Reported measurements

As measured, Bi2O3 (α, indirect) is found to have a band gap of 2.9 eV.

As measured, CuCl (0 K) is found to have a band gap of 3.4 eV.

As measured, SrSe (indirect, X-Γ, 2 K) is found to have a band gap of 3.8 eV.

As measured, In0.83Al0.17N (P63mc, film, 3e+18 carriers per cm³, wurtzite, zero-density gap, corrected for Burstein-Moss shift and band-gap renormalization, spectroscopic ellipsometry, 298 K) is found to have a band gap of 1.1 eV.

Hg0.69Cd0.31Te (photoconductivity threshold, infrared photoconductivity, 4.2 K) was studied experimentally, and its band gap equals 0.3 eV.

FeSi2 (Cmce, film, β, from electrical measurements) was studied experimentally, and its band gap equals 0.8 eV.

As measured, SnO2 (P42/mnm, rutile, Sb-doped) is found to have a band gap of 3.5 eV.

As measured, C (diamond) is found to have a band gap of 5.4 eV.

GaAs (semi-insulating) was studied experimentally, and its band gap equals 1.4 eV.

As measured, CsCdInTe3 (monoclinic) is found to have a band gap of 1.8 eV.

C (Fd-3m, diamond, indirect, approximate value) was studied experimentally, and its band gap equals 5.3 eV.

ZnO (film, direct, A exciton band, Lorentzian fit, epitaxial on sapphire, optical absorption, 295 K) was studied experimentally, and its band gap equals 3.4 eV.

CeO2 (Fm-3m, fluorite) was studied experimentally, and its band gap equals 2.9 eV.

Fe2O3 (R-3c, hematite, n-type) was studied experimentally, and its band gap equals 2.1 eV.

ZnS (P63mc, 2H, gap at Gamma, 2 K) was studied experimentally, and its band gap equals 3.9 eV.

TlPbI3 (orthorhombic) was studied experimentally, and its band gap equals 2.3 eV.

As measured, Si (indirect, crystalline, approximate) is found to have a band gap of 1.1 eV.

PbSe (195 K) was studied experimentally, and its band gap equals 0.2 eV.

As measured, GaAs (F-43m, sphalerite, conduction minimum at Gamma) is found to have a band gap of 1.4 eV.

As measured, AlP (indirect (X), 300 K) is found to have a band gap of 2.5 eV.

In0.09Ga0.91N (film, n-type, on sapphire, photoluminescence and X-ray diffraction, 298 K) was studied experimentally, and its band gap equals 3.0 eV.

As measured, LiF (Fm-3m) is found to have a band gap of 13.7 eV.

Li2BaSiSe4 (tetragonal) was studied experimentally, and its band gap equals 2.5 eV.

Cs3Sb2I9 (P-3m1, 2D layered perovskite) was studied experimentally, and its band gap equals 2.0 eV.